{"formula": "Si3F8", "source": "experimental", "heat of fusion [kJ/mol]": 22}
{"formula": "Al", "source": "experimental", "heat of fusion [kJ/mol]": 11}
{"formula": "Al (cubic)", "source": "experimental", "heat of fusion [kJ/mol]": 10.92}
{"formula": "SiO2 (quartz, metastable melting of quartz)", "source": "experimental", "heat of fusion [kJ/mol]": 8.53}